Measured properties

- CsEr(SO4)2(H2O)4 (P21/c, at 435 nm, least principal value): refractive index (measured) 1.5
- NaF (average index): refractive index (measured) 1.3
- Al2O3 (R-3c, at 589 nm, corundum, greatest principal value): refractive index (measured) 1.8
- Al2O3 (R-3c, at 3800 nm, sapphire, in the basal plane): refractive index (measured) 1.7